Q: What core-level binding energy has been measured for SnO2 (film, 1s, lattice oxygen, for O)?
A: 531.1 eV.

Q: What core-level binding energy has been measured for KAl2(AlSi3O10)(OH)2 (muscovite, 1s, vacuum cleaved, C 1s at 284.8 eV, for O)?
A: 533.2 eV.

Task: give the experimental result for NH4Cl (solid, 1s, for N).
Answer: core-level binding energy 401.7 eV

Q: What core-level binding energy has been measured for La1.85Ba0.15CuO4 (2p3/2 (L3), for Cu)?
A: 933.3 eV.

Q: What core-level binding energy has been measured for Cd (3d5/2, for Cd, 300 K)?
A: 404.9 eV.

Q: What core-level binding energy has been measured for Te (4p, for Te)?
A: 110 eV.

Q: What core-level binding energy has been measured for ZrCo (3d5/2, relative to Fermi level, for Zr)?
A: 179.1 eV.

Q: What core-level binding energy has been measured for Ge (3p3/2, for Ge)?
A: 122 eV.

Q: What core-level binding energy has been measured for LiF (F 1s, component of SEI layer on Si anode, for F)?
A: 684.7 eV.

Task: give the experimental result for Li2CO3 (film, 1s, component of mixed surface layer on Li, LiFSI electrolyte, for Li).
Answer: core-level binding energy 55.2 eV

Task: give the experimental result for Na2WO4 (1s, for Na).
Answer: core-level binding energy 1071.8 eV

Q: What core-level binding energy has been measured for BN (B 1s, for B)?
A: 190.5 eV.

Q: What core-level binding energy has been measured for ZnO (Zn 2p3/2, approximate, for Zn)?
A: 1021.7 eV.

Q: What core-level binding energy has been measured for Cu2ZnSnS4 (film, 2p1/2, PLD film, annealed, for Zn)?
A: 1046 eV.

Q: What core-level binding energy has been measured for Ba (4d5/2, for Ba)?
A: 90 eV.

Task: give the experimental result for B (B 1s, B-B bonding site, bulk boron with oxidized surface, for B).
Answer: core-level binding energy 188.26 eV

Q: What core-level binding energy has been measured for TiO2 (amorphous, film, 1s, lattice oxygen, hydrated surface film on NiTi, for O)?
A: 530.4 eV.

Q: What core-level binding energy has been measured for CeO2 (film, O 1s, Ce-O component, as-deposited film on stainless steel, for O)?
A: 529.2 eV.

Task: give the experimental result for Ce (3p3/2, for Ce).
Answer: core-level binding energy 1186 eV

Task: give the experimental result for As2O5 (3d5/2, for As).
Answer: core-level binding energy 46.1 eV

Q: What core-level binding energy has been measured for Ni (3s, for Ni)?
A: 110.9 eV.

Q: What core-level binding energy has been measured for TiN (film, 1s, for N)?
A: 397.2 eV.

Task: give the experimental result for GaN (3d centroid, relative to valence band edge, for Ga).
Answer: core-level binding energy 17.8 eV

Task: give the experimental result for Re (4f7/2, for Re).
Answer: core-level binding energy 40.7 eV